compound & method & formation enthalpy [kJ/mol] \\
\hline
CdSO4 (rhomb, 298 K) & experiment & -934.3 \\
Ni2P (relative to white phosphorus, 298 K) & experiment & -164.5 \\
Sr(IO3)2(H2O)1 (298 K) & experiment & -1310.4 \\
Ca(ClO4)2 (298 K) & experiment & -747.8 \\
MoO3 (298 K) & experiment & -770 \\
Eu2O3 (monoclinic) & experiment & -1657 \\
ThO2 (thorianite, 298 K) & experiment & -1226.4 \\
SiO2 (α-tridymite, 298 K) & experiment & -909.06 \\
Ag2S & experiment & -35 \\
Co(OH)2 (P-3m1, β (C6 type), 298 K) & experiment & -549 \\
HfF4 (ZrF4 type) & experiment & -1930 \\
ZnO & experiment & -349.5 \\